{"formula": "Al2O3 (conventional abrasive)", "source": "measured", "thermal conductivity [W/(m K)]": 33.5}